Reported measurements

composition	bond length (experimental) [Å]
Si (P63/mmc, Si(IV), hexagonal hP4, metastable phase, shorter of two distances, for Si-Si, 293 K)	2.33
In2Mo6Se6 (hexagonal chain compound, mean of shortest intracluster distances, spread 0.03 A, for Mo-Mo)	2.69
Re (P63/mmc, hcp, for Re-Re)	2.73
NaH (Fm-3m, rock-salt, for Na-H)	2.44
NbSb2 (C2/m, OsGe2 type, shortest Sb-Sb contact, for Sb-Sb)	2.77
NaMo4O6 (P4/mbm, for Na-O)	2.74
FeAl2O4 (Fd-3m, spinel, tetrahedral site, for Fe-O)	1.954
Ba1.14Mo8O16 (triclinic, Mo(1)-O(2'), distorted clusters, for Mo-O)	2.104
K2PtCl4 (P4/mmm, for Pt-Cl, 120 K)	2.308
SrH2 (orthorhombic, shorter of two Sr-H distance sets, for Sr-H)	2.35
NaAlSi3O8 (P-1, albite, mean of T2m site, for Si-O)	1.616
Li0.02K0.588Na0.392NbO3 (Amm2, ceramic, orthorhombic perovskite, shortest of three Nb-O distances; 0.5 wt% ZnO added, for Nb-O)	1.811
KZnF3 (cubic perovskite, for Zn-F)	2.03
NaMn(H2PO3)3(H2O) (Pbca, shortest of six, for Na-O)	2.332
CsMnBr3 (P63/mmc, CsNiCl3 type, for Mn-Br)	2.683
K3CrO8 (I-42m, shorter of two Cr-O distances, for Cr-O)	1.87
Ca2Mg5Si8O22(OH)2 (tremolite, mean, 8-coordinated M4 site, for Ca-O)	2.506
Sr(IO3)2(H2O) (mean within iodate ion, for I-O)	1.79
IrO2 (P42/mnm, rutile, 2 nearest O of split shell, for Ir-O)	1.96
Tl2Ba2CaCu2O8 (2212, Ca site partly Tl-substituted, for Ca-O, 90 K)	2.464
CdOHCl (CdOHCl type, for Cd-Cl)	2.69
Co80P20 (amorphous, asymmetric line shape analysis, for Co-Co, 298 K)	2.47
Cu(N3)2 (Pnma, four short bonds of distorted octahedron, for Cu-N)	1.98
TeO2 (Pbca, tellurite, shortest of four, for Te-O)	1.877